Measurements on Ba2LaNbO6 (ceramic, at 7.2 GHz) yield a static permittivity of 37.
By experiment, one obtains for Al2O3 (at 14 GHz, 298 K) a static permittivity of 9.3.